Experimental results

Q: What unit cell has been measured for Nb1.7S2 (hexagonal, approximate composition)?
A: c = 6.46 Å.

Task: give the experimental result for MnZnSb (P4/nmm, ZrSiSe type, refined occupancies Mn 0.889, Zn 0.942).
Answer: unit cell a = 4.17 Å, c = 6.233 Å

Q: What unit cell has been measured for C60 (cubic)?
A: a = 14.17 Å.

Task: give the experimental result for Nb0.474Zr0.511W0.015 (bcc, quenched; composition converted from wt.% analysis).
Answer: unit cell a = 3.413 Å

Task: give the experimental result for NaBrO3 (P213, cubic).
Answer: unit cell a = 6.703 Å

Task: give the experimental result for CuZnTiO4 (Fd-3m, spinel).
Answer: unit cell a = 8.46 Å

Task: give the experimental result for MgFeNbO5 (pseudobrookite, Cmcm setting, 793 K).
Answer: unit cell a = 3.781 Å, b = 10.017 Å, c = 10.259 Å

Q: What unit cell has been measured for CaPd3O4 (Pm-3n, powder, NaxPt3O4 type)?
A: a = 5.746 Å.

Q: What unit cell has been measured for Mg(PO3OH)(H2O)7 (phosphorrösslerite)?
A: a = 6.574 Å, b = 25.36 Å, c = 11.32 Å.

Q: What unit cell has been measured for NaCa5H4(AsO4)5(H2O)4 (mcnearite)?
A: a = 13.5 Å, b = 14.1 Å, c = 6.95 Å.

Task: give the experimental result for Nb0.33Os0.67 (I-43m, α-Mn).
Answer: unit cell a = 9.635 Å

Task: give the experimental result for CeFeO3 (perovskite, pseudocubic cell).
Answer: unit cell a = 3.9 Å

Task: give the experimental result for TbNiGa (TiNiSi type).
Answer: unit cell a = 6.858 Å, b = 4.297 Å, c = 7.348 Å

Q: What unit cell has been measured for U2Al3Cu7 (P6/mmm, CaCu5 type)?
A: a = 5.083 Å, c = 4.155 Å.

Task: give the experimental result for K3BAs2 (monoclinic).
Answer: unit cell a = 9.609 Å

Q: What unit cell has been measured for AgPbSbS3 (freieslebenite)?
A: a = 7.518 Å, b = 12.809 Å, c = 5.94 Å.

Task: give the experimental result for La0.7Ca0.3CrO3 (powder, orthorhombic GdFeO3 type).
Answer: unit cell a = 5.456 Å, b = 5.436 Å, c = 7.69 Å

Q: What unit cell has been measured for KH2PO4?
A: a = 7.46 Å.

Task: give the experimental result for FeS2 (marcasite).
Answer: unit cell a = 3.39 Å, b = 4.45 Å, c = 5.42 Å

Task: give the experimental result for Co(NH3)6(PF6)3 (J2_1 or related structure).
Answer: unit cell a = 11.67 Å

Q: What unit cell has been measured for AgGaS2 (I-42d, 298 K)?
A: a = 5.763 Å, c = 10.313 Å.

Q: What unit cell has been measured for Li1.4Mn0.7Ni0.3O2.4 (R-3m, powder, α-NaFeO2 type)?
A: a = 2.866 Å, c = 14.27 Å.

Q: What unit cell has been measured for ZrCr2 (P63/mmc, C14)?
A: a = 5.102 Å, c = 8.273 Å.

Task: give the experimental result for Na4Cd2Si3O10.
Answer: unit cell a = 10 Å, b = 5.83 Å, c = 16.8 Å